Measured properties

[experimental] Fe (Im-3m, polycrystal, α, ferromagnetic, for Ag, 973 to 1033 K): diffusion prefactor D0 = 230 cm²/s